Measured properties

According to lab measurements, V (Im-3m, bcc, heat of sublimation) has a cohesive energy of 123 kcal/mol.